Experimental results

| compound | density [g/cm³], measured |
|---|---|
| Cs4Ge2Se6 (monoclinic, calculated from X-ray cell) | 4.232 |